MnO (adiabatic, 400 K) | experimental | bulk modulus 147 GPa
SiO2 (P42/mnm, stishovite, isothermal) | experimental | bulk modulus 300 GPa
Fe2SiO4 (Pnma, fayalite, isothermal, 298 K) | experimental | bulk modulus 135 GPa
MgAl2O4 (spinel, adiabatic, 298 K) | experimental | bulk modulus 198 GPa
TiC (Fm-3m, B1) | experimental | bulk modulus 240 GPa
Pb | experimental | bulk modulus 44 GPa
LaP | experimental | bulk modulus 67 GPa
V (Im-3m, bcc) | experimental | bulk modulus 162 GPa
Fe (P63/mmc, hcp, extrapolated to zero pressure from high-pressure equation of state; phase unstable at ambient) | experimental | bulk modulus 165 GPa
InVO4 (Cmcm, CrVO4-type) | experimental | bulk modulus 69 GPa
NaAlSi3O8 (Na-feldspar) | experimental | bulk modulus 55 GPa